CrCl3 (bulk) by measurement -> band gap 3.0 eV
TiO2 (P42/mnm, rutile, quasiparticle gap, photoemission and inverse photoemission) by measurement -> band gap 3.6 eV
CdSb by measurement -> band gap 0.52 eV
Zn0.53Cd0.47Se by measurement -> band gap 2.08 eV
ZnTe (cubic, direct, 300 K) by measurement -> band gap 2.28 eV
SnS (Pnma, orthorhombic) by measurement -> band gap 1.07 eV
ZnO (P63mc, wurtzite, direct, approximate, 298 K) by measurement -> band gap 3.4 eV
BN (h-BN, approximate) by measurement -> band gap 5.97 eV
Zn3As2 (tetragonal) by measurement -> band gap 1.0 eV
InP (direct, low temperature) by measurement -> band gap 1.43 eV
In2O3 by measurement -> band gap 2.8 eV
PbS (Fm-3m, halite, 298 K) by measurement -> band gap 0.41 eV